Measured properties

## Sb
Experimental results
bulk modulus: 40 GPa

## UO2
Experimental results
bulk modulus: 212 GPa

## Si44.5I9.5 (clathrate, Murnaghan fit to volume vs. pressure)
Experimental results
bulk modulus: 95 GPa

## Ti2InC (MAX phase)
Experimental results
bulk modulus: 148 GPa

## MnO (Fm-3m, rock salt, isothermal, 280 K)
Experimental results
bulk modulus: 149 GPa

## MgF2 (P42/mnm, polycrystal, rutile, adiabatic, 298 K)
Experimental results
bulk modulus: 101 GPa

## ZrBe13 (Fm-3c, D2_3)
Experimental results
bulk modulus: 122 GPa

## Cu (Fm-3m, fcc, Hill average from measured single-crystal constants, 298 K)
Experimental results
bulk modulus: 138 GPa

## C (diamond, isothermal)
Experimental results
bulk modulus: 443 GPa

## HgBa2CaCu2O6 (Hg-1212, optimally doped)
Experimental results
bulk modulus: 84 GPa

## CsBr
Experimental results
bulk modulus: 14 GPa

## LiI (Fm-3m, NaCl type)
Experimental results
bulk modulus: 19 GPa